Band gap
- Os2Nb: 0 eV
- Nb3Al2N: 0 eV
- CaBi2Nb2O9: 3.46 eV
- SbNbO4: 3.1 eV